| formula | heat capacity [cal/(mol K)], measured |
|---|---|
| SrI2(H2O)1 (mean over temperature range, 276 to 363 K) | 28 |
| Mn3O4 (I, 298 K) | 33 |
| Na2CO3 (298 K) | 27 |
| CaS (295 K) | 11 |
| Ge (273.2 K) | 5.5 |
| LiAlH4 (298 K) | 18 |
| Gd2O3 (cubic, 298 K) | 25 |
| Mo3Si (298 K) | 22 |
| Zn(OH)2 (ε, 298.15 K) | 17 |
| Mg2Al4Si5O18 (cordierite, 298 K) | 102 |
| BeF2 (298.15 K) | 12 |
| BaCl2(H2O)2 (298 K) | 37 |
| CuFeS2 (constant value given for the temperature range, 292 to 321 K) | 24 |
| Zn (mean over 0-100 C, 273 to 373 K) | 6.1 |
| S (298 K) | 5.4 |
| ZrC0.96 (298.15 K) | 9 |
| Fe (alpha (bcc), 99.9+% purity, 298 K) | 6 |
| MgCl2(H2O)1 (298 K) | 28 |
| Co2As2S2 (constant value given for the temperature range, 283 to 373 K) | 33 |
| Sn (Fd-3m, grey, 298 K) | 6.2 |
| Ca2Mg5Si8O22(OH)2 (tremolite, 298 K) | 157 |